Reported measurements

Q: What standard entropy has been measured for Ti3O5 (alpha)?
A: 129.29 J/(mol K).

Task: give the experimental result for TiBr3 (298.15 K).
Answer: standard entropy 176.4 J/(mol K)

Task: give the experimental result for SrSiO3 (hexagonal).
Answer: standard entropy 97 J/(mol K)

Q: What standard entropy has been measured for Na2CO3 (298 K)?
A: 134.9 J/(mol K).

Q: What standard entropy has been measured for BaCO3 (orthorhombic, 298 K)?
A: 107.5 J/(mol K).

Task: give the experimental result for CaSe (Fm-3m, B1, 298.15 K).
Answer: standard entropy 67 J/(mol K)

Q: What standard entropy has been measured for In2O3 (298 K)?
A: 104.2 J/(mol K).

Task: give the experimental result for Na2SO4 (I).
Answer: standard entropy 157.9 J/(mol K)

Task: give the experimental result for FeS2 (pyrite, 298 K).
Answer: standard entropy 52.92 J/(mol K)

Task: give the experimental result for SnI4 (Pa-3, 298.15 K).
Answer: standard entropy 282.7 J/(mol K)

Q: What standard entropy has been measured for Sm2S3 (298.15 K)?
A: 179 J/(mol K).

Task: give the experimental result for Al2O3 (corundum, 298 K).
Answer: standard entropy 50.9 J/(mol K)